{"formula": "Nb2O5 (n-type)", "source": "experimental", "band gap [eV]": 3.4}
{"formula": "Ga0.52In0.48P (film, strongly CuPt-ordered, MOVPE-grown, lattice-matched to GaAs, 300 K)", "source": "experimental", "band gap [eV]": 1.82}
{"formula": "AlSb (indirect, 300 K)", "source": "experimental", "band gap [eV]": 1.52}
{"formula": "SiC (α, indirect, 300 K)", "source": "experimental", "band gap [eV]": 2.86}
{"formula": "CdSiP2", "source": "experimental", "band gap [eV]": 2.25}
{"formula": "GaN (F-43m, film, zincblende, reflectance and MCD)", "source": "experimental", "band gap [eV]": 3.3}
{"formula": "GaP (indirect (X minimum), extrapolated to 0 K, 0 K)", "source": "experimental", "band gap [eV]": 2.35}
{"formula": "SiC (beta)", "source": "experimental", "band gap [eV]": 2.4}
{"formula": "WO3 (monoclinic, approximate)", "source": "experimental", "band gap [eV]": 2.7}
{"formula": "CuBr (F-43m, zincblende, two-photon absorption, 4 K)", "source": "experimental", "band gap [eV]": 3.07}
{"formula": "Pb2TiOF(SeO3)2Cl (monoclinic)", "source": "experimental", "band gap [eV]": 3.34}
{"formula": "Cu2ZnSnSe4 (kesterite, approximate value, photoluminescence, 298 K)", "source": "experimental", "band gap [eV]": 1.0}
{"formula": "RuSb2Te (skutterudite)", "source": "experimental", "band gap [eV]": 1.2}
{"formula": "InAs", "source": "experimental", "band gap [eV]": 0.4}
{"formula": "CaTiO3 (perovskite, approximate)", "source": "experimental", "band gap [eV]": 3.5}
{"formula": "GaN (300 K)", "source": "experimental", "band gap [eV]": 3.36}